Experimental results

| compound | refractive index, lab-measured |
|---|---|
| SiO2 (amorphous, at 350 nm, fused quartz) | 1.477 |